Experimental results

According to lab measurements, TiS (298 K) has a standard entropy of 13.5 cal/(mol K).
In the laboratory, CsClO4 (298 K) shows a standard entropy of 41.89 cal/(mol K).
In the laboratory, Fe3C (Pnma, α, cementite, 298 K) shows a standard entropy of 25 cal/(mol K).
In the laboratory, ZnS (P63mc, wurtzite, 298 K) shows a standard entropy of 13.8 cal/(mol K).
In the laboratory, V2O5 (298 K) shows a standard entropy of 31 cal/(mol K).
According to lab measurements, FeSi2 (β-lebauite, 298 K) has a standard entropy of 13.26 cal/(mol K).
In the laboratory, Cr5Si3 (298 K) shows a standard entropy of 40.4 cal/(mol K).
In the laboratory, CaCO3 (Pnma, aragonite, 298.15 K) shows a standard entropy of 21.18 cal/(mol K).
According to lab measurements, Sn (β, 298.15 K) has a standard entropy of 12.236 cal/(mol K).
In the laboratory, Hg2Br2 (298 K) shows a standard entropy of 49.3 cal/(mol K).
According to lab measurements, HfC0.98 (298.15 K) has a standard entropy of 9.431 cal/(mol K).
According to lab measurements, BaMoO4 (298 K) has a standard entropy of 36.3 cal/(mol K).
According to lab measurements, Fe3O4 (α, 298 K) has a standard entropy of 35 cal/(mol K).
According to lab measurements, CaF2 (fluorite, 298 K) has a standard entropy of 16.4 cal/(mol K).
In the laboratory, BeBr2 (298 K) shows a standard entropy of 25.4 cal/(mol K).
According to lab measurements, CdBr2 (CdCl2 type, 298 K) has a standard entropy of 33.18 cal/(mol K).
According to lab measurements, LiCl (298 K) has a standard entropy of 14.2 cal/(mol K).
In the laboratory, Pd (298 K) shows a standard entropy of 9.05 cal/(mol K).
In the laboratory, BN (298 K) shows a standard entropy of 3.67 cal/(mol K).
In the laboratory, ReCl3 shows a standard entropy of 29.61 cal/(mol K).
According to lab measurements, BeAl2O4 (chrysoberyl, 298 K) has a standard entropy of 15.84 cal/(mol K).
According to lab measurements, B2O3 (crystalline, not glass, 298 K) has a standard entropy of 12.87 cal/(mol K).
According to lab measurements, MgMoO4 (298 K) has a standard entropy of 29 cal/(mol K).
According to lab measurements, MgSO4(H2O)1 (amorphous, 298 K) has a standard entropy of 33 cal/(mol K).